Measured properties

Experiment gives Ni (fibre) a density of 8.9 g/cm³.
Experiment gives Pr (β (bcc)) a density of 6.64 g/cm³.
Experiment gives B12P2 (crystal or theoretical maximum density) a density of 2.6 g/cm³.
Experiment gives Fe3O4 (magnetite) a density of 5.2 g/cm³.